| compound | unit cell, measured |
|---|---|
| Pr (hexagonal) | a = 3.67 Å, c = 11.83 Å |
| ErCrO3 (orthorhombic) | c = 7.52 Å |
| SrW0.5Co0.5O3 (perovskite, cubic, above 400 C) | a = 7.9 Å |
| U2Tc (monoclinic, U2Re type) | a = 13.41 Å |